Laboratory data

compound	melting point (lab-measured) [°C]
Sr2Nb2O7 (powder, approximate, congruent)	1700
Cd3Tl16Se11 (congruent)	408.3
Pb(ClO4)2(H2O)3	84
Pb(NbO3)2	1343
P2O5	427
Cu2ZnGeS4 (incongruent)	1120
CdBr2	570
Cu(NO3)2(H2O)3 (congruent, hydrate)	114